Measured properties

formula	elastic constant C44 (measured) [GPa]
Gd3Ga5O12 (garnet, 293 K)	90.2
LiI (298 K)	13.5
ZnS (cubic, adiabatic, 298 K)	45
In (I4/mmm, body-centered tetragonal, adiabatic, 298 K)	6.51